{"formula": "NaCoF3 (post-perovskite (CaIrO3 type))", "source": "experimental", "unit cell": "a = 3.07 Å, b = 10.129 Å, c = 7.466 Å"}
{"formula": "Ga2Se3 (α)", "source": "experimental", "unit cell": "a = 5.43 Å"}
{"formula": "Na2Cu(CO3)2(H2O)3 (chalconatronite)", "source": "experimental", "unit cell": "a = 9.702 Å, b = 6.095 Å, c = 13.825 Å"}
{"formula": "RbBr (Fm-3m, rocksalt)", "source": "experimental", "unit cell": "a = 6.836 Å"}
{"formula": "K0.4MoS2 (3R)", "source": "experimental", "unit cell": "a = 3.207 Å, c = 24.791 Å"}
{"formula": "SrAl3(PO4)2(OH)5(H2O) (goyazite)", "source": "experimental", "unit cell": "a = 6.98 Å, c = 16.54 Å"}
{"formula": "MoSi2 (I4/mmm, tetragonal CaC2 type)", "source": "experimental", "unit cell": "a = 3.2 Å, c = 7.861 Å"}
{"formula": "Nd4NiS7 (tetragonal K2NiF4 type)", "source": "experimental", "unit cell": "a = 3.995 Å, c = 16.037 Å"}
{"formula": "NdTe3 (NdTe3 type)", "source": "experimental", "unit cell": "a = 4.35 Å"}
{"formula": "Ca3TiNiGe3O12 (garnet)", "source": "experimental", "unit cell": "a = 12.335 Å"}
{"formula": "Cu17.6Fe17.6S32 (I-43m, talnakhite)", "source": "experimental", "unit cell": "a = 10.597 Å"}
{"formula": "HgPo (Fm-3m, NaCl type, 298 K)", "source": "experimental", "unit cell": "a = 6.25 Å"}
{"formula": "CuBiTe2 (Bi2Te3-like hexagonal, 298 K)", "source": "experimental", "unit cell": "a = 4.35 Å, c = 30.1 Å"}
{"formula": "La0.9Sr0.1Ga0.8Mg0.2O3 (powder, orthorhombic, oxygen-deficient, O3-delta, 298 K)", "source": "experimental", "unit cell": "a = 5.518 Å, b = 7.82 Å, c = 5.539 Å"}
{"formula": "LiLa3SnS7 (hexagonal)", "source": "experimental", "unit cell": "a = 10.312 Å, c = 5.971 Å"}
{"formula": "Ge (Fd-3m, diamond structure, normal conditions)", "source": "experimental", "unit cell": "a = 5.658 Å"}